YTiO3 (Mott gap, approximate) by measurement -> band gap 1.0 eV
ZnTe (F-43m, zincblende, low-temperature data where available) by measurement -> band gap 2.39 eV